Measured properties

formula, source, band gap [eV]
"SiC (4H, 300 K)", lab-measured, 3.3
AgInS2 (chalcopyrite), lab-measured, 1.9